Task: give the experimental result for InSb (300 K).
Answer: electronic permittivity 15.6

Task: give the experimental result for CsI.
Answer: electronic permittivity 3.07